Measured properties

Cu2Cl(OH)3 (at 589 nm, atacamite, single listed index) was studied experimentally, and its refractive index equals 1.86.
MgAlBO4 (Pnma, at 589 nm, sinhalite, greatest principal value) was studied experimentally, and its refractive index equals 1.705.